Measured properties

Experiments find that SiC (F-43m, β) has a Vickers hardness of 34 GPa.
Experiments find that InP ((100) face) has a Vickers hardness of 4.3 GPa.
Experiments find that Si3N4 (Fd-3m, γ, spinel) has a Vickers hardness of 35 GPa.
Experiments find that BN (F-43m, polycrystal, cubic, nanopolycrystalline compact, 4.91 N load, corrected for indenter elastic deformation) has a Vickers hardness of 60.2 GPa.
Experiment gives LaB6 (load 490 mN) a Vickers hardness of 25.5 GPa.
Experiment gives Nb3Al (polycrystal, nanocrystalline, maximum at 35 nm grain size, 300 K) a Vickers hardness of 10.5 GPa.
Experiments find that Co4Sb12 (polycrystal, hot-pressed) has a Vickers hardness of 3.35 GPa.
Experiment gives Nb3Sn (Pm-3n, A15) a Vickers hardness of 4.5 GPa.